Reported measurements

[lab-measured] KNiF3 (3p, charging-corrected, relative to vacuum, for K): core-level binding energy = 22 eV
[lab-measured] Ni(OH)2 (film, 2p3/2, in passive film on Ni superalloy, for Ni): core-level binding energy = 855.9 eV
[lab-measured] CuFeS2 (chalcopyrite, Fe 2p, Fe(II), pyrite-type ore mineral, for Fe): core-level binding energy = 708.9 eV
[lab-measured] Tl2OsBr6 (4f7/2, for Tl): core-level binding energy = 119.4 eV